composition & method & linear thermal expansion coefficient [10⁻⁶/K] \\
\hline
Hg (solid, along c) & experiment & 50 \\
Ge2Sb2Te5 (300 to 900 K) & experiment & 23.5 \\
HfO2 (monoclinic, 298 to 1973 K) & experiment & 6.45 \\
MnF2 (in the basal plane, 300 K) & experiment & 3.5 \\
Dy (along c, 600 K) & experiment & 19.6 \\
Tl (313 K) & experiment & 30.2 \\
MgO (powder, fine-grained sample, 453 K) & experiment & 13.2 \\
Zr (polycrystal, 288 to 298 K) & experiment & 5.89 \\
TiC (fcc) & experiment & 7.74 \\
Al (polycrystal, hard-drawn) & experiment & 23 \\
Nd (averaged over directions, 600 K) & experiment & 7.6 \\
U (orthorhombic, along b, 400 K) & experiment & -1 \\